Measured properties

formula, source, melting point [°C]
KAg(CN)2, measured, 370
ICl3, measured, 101
PrSi2, measured, 1712
W2B (congruent), measured, 2770
Tl, measured, 300
CoBr2 (in N2), measured, 678
TlNO3 (α), measured, 206
Ce2(WO4)3 (monoclinic), measured, 1089
SiHF2Cl, measured, -144
"Ni3Al (Pm-3m, Cu3Au type, incongruent, peritectic temperature)", measured, 1385
YbPb (congruent), measured, 1116
"Fe2Si (hexagonal, congruent)", measured, 1212